{"formula": "InAs ((110) face, amorphous Ge on InAs(110), with Ge, Ge's edge is higher)", "source": "experimental", "size of the valence band offset [eV]": 0.33}
{"formula": "CdTe (Si overlayer on f substrate, with Si, Si's edge is higher)", "source": "experimental", "size of the valence band offset [eV]": 0.75}
{"formula": "Al0.3Ga0.7As (with GaAs, GaAs's edge is higher)", "source": "experimental", "size of the valence band offset [eV]": 0.15}
{"formula": "InN ((0001) face, with AlN)", "source": "experimental", "size of the valence band offset [eV]": 1.7}
{"formula": "GaAs (with Ge, Ge's edge is higher)", "source": "experimental", "size of the valence band offset [eV]": 0.42}
{"formula": "GaAs ((100) face, Ga-rich c(8x2) GaAs substrate, 22 A epitaxial Ge, with Ge)", "source": "experimental", "size of the valence band offset [eV]": 0.55}
{"formula": "GaAs (with Si, Si's edge is higher)", "source": "experimental", "size of the valence band offset [eV]": 0.05}
{"formula": "GaAs (GaAs-AlAs sequence; reverse sequence differs, with AlAs, GaAs's edge is higher)", "source": "experimental", "size of the valence band offset [eV]": 0.4}
{"formula": "In0.5Ga0.5P (with GaAs, GaAs's edge is higher)", "source": "experimental", "size of the valence band offset [eV]": 0.38}
{"formula": "InAs (film, strained InAs on AlSb, InSb-like interface, with AlSb, AlSb's edge is higher)", "source": "experimental", "size of the valence band offset [eV]": 0.16}
{"formula": "GaN (P63mc, wurtzite, with AlN, GaN's edge is higher)", "source": "experimental", "size of the valence band offset [eV]": 0.7}
{"formula": "Ga0.47In0.53As (with InP)", "source": "experimental", "size of the valence band offset [eV]": 0.37}
{"formula": "Si (Ge grown on crystalline Si, Ge likely amorphous, with Ge)", "source": "experimental", "size of the valence band offset [eV]": 0.17}
{"formula": "LaAlO3 (film, with Si)", "source": "experimental", "size of the valence band offset [eV]": 2.6}
{"formula": "GaN (film, GaN grown on AlN, approximate, with AlN, GaN's edge is higher)", "source": "experimental", "size of the valence band offset [eV]": 0.6}
{"formula": "CuInSe2 (chalcopyrite, with CuInS2)", "source": "experimental", "size of the valence band offset [eV]": 0.87}